{"formula": "ZnS (film, at 10600 nm)", "source": "experimental", "extinction coefficient": 0.0002}
{"formula": "TiO2 (film, at 640 nm, 140 nm thick, substrate at 250 C)", "source": "experimental", "extinction coefficient": 0.012}
{"formula": "Ge45Se55 (film, at 10600 nm)", "source": "experimental", "extinction coefficient": 0.00077}
{"formula": "SiO2 (amorphous, film, at 248 nm)", "source": "experimental", "extinction coefficient": 0.001}
{"formula": "Si (at 410 nm)", "source": "experimental", "extinction coefficient": 0.17}
{"formula": "Cr (at 600 nm, polished bulk metal)", "source": "experimental", "extinction coefficient": 4.55}
{"formula": "Pt (film, at 2500 nm, indicative, varies with preparation)", "source": "experimental", "extinction coefficient": 7.88}
{"formula": "InP (F-43m, at 413.3 nm, zincblende)", "source": "experimental", "extinction coefficient": 1.247}
{"formula": "Cr (film, at 301 nm)", "source": "experimental", "extinction coefficient": 2.34}
{"formula": "Pt (at 10000 nm, 300 K)", "source": "experimental", "extinction coefficient": 38.2}
{"formula": "Cu (at 633 nm)", "source": "experimental", "extinction coefficient": 3.37}
{"formula": "Sn (film, at 10000 nm, 78 K)", "source": "experimental", "extinction coefficient": 55.8}